CrB2 (P6/mmm, C32, hexagonal, 50 g load) by measurement -> microindentation hardness 2250 kgf/mm²
V3B4 (rhombic) by measurement -> microindentation hardness 2350 kgf/mm²
Mo2NiB2 by measurement -> microindentation hardness 1514 kgf/mm²
Nb2Zn3 (polycrystal, phase grains in two-phase Nb-Zn alloy, 20-50 g load, 298 K) by measurement -> microindentation hardness 840 kgf/mm²